Experimental results

Researchers measured Pt (atomization enthalpy at 298 K, 298 K) and found that its cohesive energy is 565 kJ/mol.